As measured, ZnGaTe2 (tetragonal, calculated from X-ray cell) is found to have a density of 6.05 g/cm³.